composition & method & density [g/cm³] \\
\hline
AlAs & experiment & 3.76 \\
SmSO4 (Pnma, BaSO4 type, X-ray density) & experiment & 5.21 \\